Values from experiment

MnS was studied experimentally, and its density equals 4 g/cm³.

As measured, RuAs2 (Pnnm, anduoite (marcasite type)) is found to have a density of 8.25 g/cm³.

As measured, Cr3P (I-4, tetragonal) is found to have a density of 6.2 g/cm³.

As measured, SiO2 (amorphous, film, LPCVD from SiCl2H2 + N2O at 900 C) is found to have a density of 2.2 g/cm³.